Measured properties

Q: What resistivity has been measured for Bi (373 K)?
A: 160.3 μΩ cm.

Task: give the experimental result for Cu (conductivity, between 0 and 25 C).
Answer: resistivity 1.7 μΩ cm

Q: What resistivity has been measured for Cu0.581Ni0.419 (constantan, nominal 60/40 wt%, 293 K)?
A: 44.1 μΩ cm.

Q: What resistivity has been measured for In (ideal, residual resistivity subtracted, 295 K)?
A: 8.75 μΩ cm.

Q: What resistivity has been measured for NbC0.72 (cubic, 298 K)?
A: 144 μΩ cm.

Task: give the experimental result for Na (heading says room temperature, text says near 0 C).
Answer: resistivity 4.35 μΩ cm

Q: What resistivity has been measured for K (bcc)?
A: 6.23 μΩ cm.

Task: give the experimental result for PdMn (34 wt% Mn alloy, 293 K).
Answer: resistivity 96 μΩ cm

Q: What resistivity has been measured for ZrC (cubic)?
A: 63 μΩ cm.

Q: What resistivity has been measured for Hf (hcp, 273 K)?
A: 29.4 μΩ cm.

Q: What resistivity has been measured for Ti3AlC2 (ceramic, along c)?
A: 99 μΩ cm.

Task: give the experimental result for Cu2CoSn (film, Heusler, 298 K).
Answer: resistivity 91.6 μΩ cm

Task: give the experimental result for Rh (293 K).
Answer: resistivity 4.9 μΩ cm

Task: give the experimental result for Cs (78.2 K).
Answer: resistivity 4.06 μΩ cm

Q: What resistivity has been measured for CeSi2 (tetragonal)?
A: 408 μΩ cm.

Q: What resistivity has been measured for WSi2 (film, CVD at 400 C)?
A: 30 μΩ cm.